Measured properties

## YBa2Cu3O6.95 (Pmmm, orthorhombic, Y-O(3) bond, for Y-O)
Experimental results
bond length: 2.381 Å

## P (violet (Hittorf's), for P-P)
Experimental results
bond length: 2.22 Å

## Co2P2O7 (α, average, bridging O, for P-O)
Experimental results
bond length: 1.57 Å

## KNbO3 (perovskite, for K-O)
Experimental results
bond length: 2.83 Å

## Fe2SiO4 (Pnma, olivine type, T-O(1) bond, shortest in tetrahedron, for Si-O)
Experimental results
bond length: 1.625 Å

## NdVO4 (I41/amd, powder, zircon, shorter of two Nd-O distances, for Nd-O)
Experimental results
bond length: 2.4082 Å

## NdOF (CaF2 type, for Nd-(O,F))
Experimental results
bond length: 2.423 Å

## BaTiO3 (orthorhombic, shortest of three Ti-O distances, for Ti-O, 263 K)
Experimental results
bond length: 1.9 Å

## Ga (Cmcm, metastable, alpha-U type (oC4), for Ga-Ga)
Experimental results
bond length: 2.68 Å

## Fe2SiO4 (Pnma, olivine, mean, octahedral site A(1); natural crystal, about 10% Mg, for Fe-O)
Experimental results
bond length: 2.16 Å

## Cu7S4 (anilite, Cu(1) site, two longest bonds, for Cu-S)
Experimental results
bond length: 2.52 Å

## InN (P63mc, wurtzite, for In-N, 300 K)
Experimental results
bond length: 2.16 Å